According to lab measurements, Sr3MgTa2O9 (ceramic, perovskite, microwave, 7 GHz) has a static permittivity of 22.
According to lab measurements, PbS (Fm-3m, rock salt, low-frequency) has a static permittivity of 170.
According to lab measurements, BaTiO3 (polycrystal, at 1 MHz, 298 K) has a static permittivity of 1170.
In the laboratory, PbZrO3 (ceramic, orthorhombic, 298 K) shows a static permittivity of 80.